Measured properties

Researchers measured Cd0.2Zn0.8Te (gap mode of Cd, not main mode, 293 K) and found that its zone-centre LO phonon is 154 cm⁻¹. Researchers measured SiC (F-43m, film, 3C, epitaxial film on 4H-SiC, 325 nm excitation, 300 K) and found that its zone-centre LO phonon is 971 cm⁻¹. Researchers measured GaP0.977N0.023 (film, GaP-like mode, tensile strained on GaP, 298 K) and found that its zone-centre LO phonon is 401 cm⁻¹. When GaN (film, cubic (c-GaN), 0.6 um film on GaAs(001), 298 K) is measured, the zone-centre LO phonon is 738 cm⁻¹.